[experimental] Zr (hexagonal, 273 to 373 K): linear thermal expansion coefficient = 5.8 10⁻⁶/K
[experimental] Fe0.813Al0.187 (10 wt% Al, well-annealed, provisional value, 900 K): linear thermal expansion coefficient = 16 10⁻⁶/K
[experimental] (ZrO2)0.97(Y2O3)0.03 (P42/nmc, polycrystal, tetragonal, 298 to 873 K): linear thermal expansion coefficient = 10 10⁻⁶/K
[experimental] Al2O3 (ceramic, 99.7% pure, 298 to 973 K): linear thermal expansion coefficient = 7.4 10⁻⁶/K